Measured properties

## NaCl (adiabatic, 766 K)
Experimental results
bulk modulus: 19.67 GPa

## Se
Experimental results
bulk modulus: 9 GPa

## Ge3N4 (β)
Experimental results
bulk modulus: 218 GPa

## IBi2Sr2CaCu2O8 (iodine-intercalated Bi2212, Birch-Murnaghan fit to compression data)
Experimental results
bulk modulus: 41.4 GPa

## Y (hexagonal, Reuss value from single-crystal elastic constants, 300 K)
Experimental results
bulk modulus: 41.4 GPa

## KBr (adiabatic, 298 K)
Experimental results
bulk modulus: 15.55 GPa

## KCl (150 K)
Experimental results
bulk modulus: 19.4 GPa

## CsCl (from single-crystal elastic constants, 298 K)
Experimental results
bulk modulus: 18.1 GPa

## LiInCr4O8 (powder, cubic ambient-pressure phase, Murnaghan fit up to 10 GPa, B' fixed at 4, 298 K)
Experimental results
bulk modulus: 186.7 GPa

## TlBr
Experimental results
bulk modulus: 21.6 GPa

## RbBr (isothermal, 298 K)
Experimental results
bulk modulus: 13.24 GPa

## Pb (293 K)
Experimental results
bulk modulus: 42.49 GPa

## Fe2O3 (R-3c, polycrystal, hematite, isothermal, 298 K)
Experimental results
bulk modulus: 202.7 GPa

## SbY (Fm-3m, NaCl type)
Experimental results
bulk modulus: 66 GPa

## V (polycrystal, bcc)
Experimental results
bulk modulus: 157 GPa

## Fe2O3 (adiabatic)
Experimental results
bulk modulus: 206.6 GPa

## Pb (Fm-3m, fcc, isothermal, 293 K)
Experimental results
bulk modulus: 41.9 GPa

## Si44.5I9.5 (Murnaghan fit)
Experimental results
bulk modulus: 95 GPa

## ZnS
Experimental results
bulk modulus: 76.9 GPa

## ZrO2 (ZrO2 type, 7-coordinated)
Experimental results
bulk modulus: 210 GPa

## CaO (Fm-3m, B1, 298 K)
Experimental results
bulk modulus: 111.2 GPa

## N2 (P63/mmc, β, adiabatic, 60 K)
Experimental results
bulk modulus: 1.1 GPa

## KBr (Fm-3m, rock salt, isothermal, from single-crystal constants, 293 K)
Experimental results
bulk modulus: 14.11 GPa

## La
Experimental results
bulk modulus: 24.8 GPa

## Fe3C (Pnma, cohenite, isothermal, methanol-ethanol-water medium with laser annealing)
Experimental results
bulk modulus: 175 GPa

## Mg3.5AlSi3.5O12 (polycrystal, garnet, adiabatic)
Experimental results
bulk modulus: 173.1 GPa

## Ag (fcc, derived from measured single-crystal elastic constants, 298 K)
Experimental results
bulk modulus: 100 GPa

## Cu (293 K)
Experimental results
bulk modulus: 138 GPa

## BN (F-43m, zinc blende, adiabatic, derived from elastic constants, 300 K)
Experimental results
bulk modulus: 400 GPa

## MgO (Fm-3m, rocksalt, adiabatic)
Experimental results
bulk modulus: 163 GPa

## MgF2 (Pnma, PbCl2 type)
Experimental results
bulk modulus: 163 GPa

## ZnS (polycrystal, cubic, polycrystal average from single-crystal data, 293 K)
Experimental results
bulk modulus: 78 GPa